| composition | Poisson's ratio, measured |
|---|---|
| ZnS | 0.28 |
| Pt0.552Rh0.448 (30 wt% Rh, 298 K) | 0.324 |